{"formula": "Mg2SiO4 (MgO buffered, for Mg, along [100], 1373 to 1658 K)", "source": "experimental", "diffusion prefactor D0 [cm²/s]": 0.000194}
{"formula": "Fe (Im-3m, polycrystal, δ, for Ni, 1748 to 1767 K)", "source": "experimental", "diffusion prefactor D0 [cm²/s]": 9.7}
{"formula": "Ni(OH)2 (for Ni, 298 to 368 K)", "source": "experimental", "diffusion prefactor D0 [cm²/s]": 2.5e-13}
{"formula": "InAs (for Hg)", "source": "experimental", "diffusion prefactor D0 [cm²/s]": 1.45e-05}
{"formula": "W (Im-3m, bcc, for W)", "source": "experimental", "diffusion prefactor D0 [cm²/s]": 1.88}
{"formula": "Ni (best fit to combined results, for Ni, 1143 to 1677 K)", "source": "experimental", "diffusion prefactor D0 [cm²/s]": 1.27}
{"formula": "TiSi2 (film, lattice diffusion, for As)", "source": "experimental", "diffusion prefactor D0 [cm²/s]": 5e-06}
{"formula": "UN (Fm-3m, polycrystal, rock-salt, chemical diffusion, for N, 2073 to 2673 K)", "source": "experimental", "diffusion prefactor D0 [cm²/s]": 12}
{"formula": "Cr (polycrystal, for N, 323 to 443 K)", "source": "experimental", "diffusion prefactor D0 [cm²/s]": 0.0003}
{"formula": "Co0.798Ni0.202 (for Ni, 1137 to 1261 K)", "source": "experimental", "diffusion prefactor D0 [cm²/s]": 1.66}
{"formula": "BeO (P63mc, wurtzite, for O, 1573 to 1973 K)", "source": "experimental", "diffusion prefactor D0 [cm²/s]": 2.95e-05}
{"formula": "Li (polycrystal, 92.5% purity, for Ag, 338 to 434 K)", "source": "experimental", "diffusion prefactor D0 [cm²/s]": 0.37}
{"formula": "Li (for Sb, 413 to 449 K)", "source": "experimental", "diffusion prefactor D0 [cm²/s]": 1.6e+12}
{"formula": "KCl (vacancy pair contribution only, for Cl)", "source": "experimental", "diffusion prefactor D0 [cm²/s]": 5150}
{"formula": "Fe (Fm-3m, fcc, for Nb)", "source": "experimental", "diffusion prefactor D0 [cm²/s]": 0.75}
{"formula": "Mo (for K, 1073 to 1373 K)", "source": "experimental", "diffusion prefactor D0 [cm²/s]": 5.5e-09}